Laboratory data

Pt | lab-measured | transverse speed of sound 1690 m/s
Mg (P63/mmc, Mg type (hcp)) | lab-measured | transverse speed of sound 3170 m/s